YbP was studied experimentally, and its Néel temperature equals 0.4 K.

CrCl3 was studied experimentally, and its Néel temperature equals 14.5 K.

As measured, GdAg2Si2 is found to have a Néel temperature of 10 K.

As measured, KCuF3 (tetragonally distorted perovskite) is found to have a Néel temperature of 39.5 K.

Er (P63/mmc, hcp, to sine-modulated c-axis antiferromagnetic state) was studied experimentally, and its Néel temperature equals 84.4 K.

As measured, CaMnO3 (perovskite, approximate) is found to have a Néel temperature of 130 K.